- ZnSe (P63mc, wurtzite, congruent): melting point (experimental) 1520 °C
- Hg2Na5 (incongruent): melting point (experimental) 66 °C
- Zr2Si (incongruent (peritectic)): melting point (experimental) 1920 °C
- Au (liquidus, 99.995% purity): melting point (experimental) 1060 °C
- BaF2: melting point (experimental) 1350 °C
- Li3NbO4: melting point (experimental) 1410 °C
- Cu6Sn5 (NiAs type, incongruent): melting point (experimental) 415 °C
- Zn (triple point temperature): melting point (experimental) 419 °C
- TaNi3: melting point (experimental) 1540 °C
- Al2(SO4)3(H2O)18 (melt decomposes): melting point (experimental) 86 °C
- NH4NO3 (solid): melting point (experimental) 168 °C
- Na2CO3 (approximate): melting point (experimental) 850 °C
- La2SiO5: melting point (experimental) 1930 °C
- CdYb2S4 (Fd-3m, spinel): melting point (experimental) 1600 °C
- V (Im-3m, bcc): melting point (experimental) 1890 °C
- Ni5As2 (approximate, Ni-deficient Ni5-xAs2): melting point (experimental) 998 °C
- MnSiO3 (rhodonite): melting point (experimental) 1270 °C
- AmF3 (P63/mmc, LaF3 type): melting point (experimental) 1400 °C
- Li4Tl (incongruent): melting point (experimental) 381 °C
- GaBiCl6: melting point (experimental) 161 °C
- CsI5 (triclinic): melting point (experimental) 73 °C
- BeF2: melting point (experimental) 538 °C
- S (monoclinic): melting point (experimental) 119 °C
- CuInSe2 (zincblende): melting point (experimental) 986 °C